Experimental results

compound & method & unit cell \\
\hline
La0.97Ce0.03FeO3 (powder, orthorhombic perovskite) & experiment & a = 5.562 Å, b = 7.854 Å, c = 5.551 Å \\
PbBi2S4 (galenobismutite, natural mineral) & experiment & a = 11.72 Å, b = 14.52 Å, c = 4.07 Å \\
PbS (Fm-3m, galena) & experiment & a = 5.934 Å \\
CaHPO4(H2O)2 (monoclinic) & experiment & a = 6.363 Å, b = 15.19 Å, c = 5.815 Å \\
Cr3Ru (Pm-3n, A15) & experiment & a = 4.673 Å \\
AlCoF5(H2O)7 (powder, monoclinic, 298 K) & experiment & a = 10.917 Å, b = 13.863 Å, c = 6.525 Å \\
Zr3SnC2 (P63/mmc) & experiment & a = 3.36 Å, c = 19.88 Å \\
La2TiO5 (orthorhombic La2TiO5 type, Pnam setting) & experiment & a = 10.97 Å, b = 11.37 Å, c = 3.937 Å \\
AlPO4 (powder, AlPO4-25, Acmm setting, Z = 12, 593 K) & experiment & a = 9.449 Å, b = 15.203 Å, c = 8.408 Å \\
FeAl(PO4)(OH)2(H2O) (childrenite) & experiment & a = 10.395 Å, b = 13.394 Å, c = 6.918 Å \\
HgAl2Te4 (space group S4^2 or D2d^11) & experiment & c = 12.11 Å \\
K2(UO2)2(PO4)2(H2O)6 (powder, meta-ankoleite, tetragonal, natural, with minor Ba) & experiment & a = 6.99 Å, c = 8.89 Å \\